composition	refractive index (measured)
PbS (at 589 nm, galena)	3.9
AlF3 (film, at 600 nm)	1.384
Rb2Zn(SO4)2(H2O)6 (at 431 nm, monoclinic, least principal value)	1.4919
Y2O3 (at 589 nm, cation coordination 7, mean if anisotropic)	1.97
BaSO4 (Pnma, at 486 nm, baryte, middle principal value, 291 K)	1.644
Al2O3 (film, at 600 nm, substrate at 300 C)	1.62
CaHAsO4(H2O)2 (at 589 nm, pharmacolite, synthetic, greatest principal value)	1.5937
MgSiO3 (at 589 nm, greatest principal value)	1.658